Values from experiment

As measured, Y2Ba5Cu9O19 (oxygen content 19-δ) is found to have a unit cell of a = 3.821 Å, b = 3.898 Å.
RhTe (P63/mmc, NiAs type, 298 K) was studied experimentally, and its unit cell equals a = 3.987 Å, c = 5.661 Å.